Reported measurements

compound & method & unit cell \\
\hline
Mg3Cd (P63/mmc, DO19) & experiment & a = 6.26 Å, c = 5.07 Å \\
MgAl2O4 (Fd-3m, spinel, quenched from 1173 K) & experiment & a = 8.083 Å \\
CoBe5 (UNi5 type) & experiment & a = 5.852 Å \\
Ag2HgI4 (α (disordered zinc-blende-like), 333 K) & experiment & a = 6.383 Å \\
CeCd (Pm-3m, CsCl type (B2)) & experiment & a = 3.87 Å \\
CaAg0.5Ga3.5 (I4/mmm, ThCr2Si2 type) & experiment & a = 4.278 Å, c = 11.025 Å \\
(Ca2CoO3)(CoO2)1.625 (monoclinic misfit-layered, single-layer-period monoclinic form) & experiment & c = 10.76 Å \\
Sr(N3)2 (orthorhombic) & experiment & a = 11.82 Å, b = 11.42 Å, c = 6.08 Å \\
Cu3AsSe4 (I-42m, famatinite) & experiment & a = 5.57 Å, c = 10.957 Å \\
BiLi (P4/mmm, L1_0, face-centred tetragonal cell) & experiment & a = 4.75 Å \\
MnGa2S4 (β, quenched from 950-1000 C) & experiment & a = 12.9 Å, b = 7.66 Å, c = 6.13 Å \\
KH2AsO4 (at the phase transition temperature, 95 K) & experiment & a = 7.603 Å, c = 7.101 Å \\
PuBr3 (PuBr3 type) & experiment & a = 12.62 Å, b = 4.09 Å, c = 9.13 Å \\
ScNiB4 (298 K) & experiment & b = 11.208 Å \\
KCl (Fm-3m, sylvite, rock salt, 298 K) & experiment & a = 6.293 Å \\
YbAsO4 (I41/amd, zircon) & experiment & a = 6.972 Å, c = 6.244 Å \\